formula & method & melting point [°C] \\
\hline
HfB (incongruent) & experiment & 2100 \\
Lu2SiO5 & experiment & 2150 \\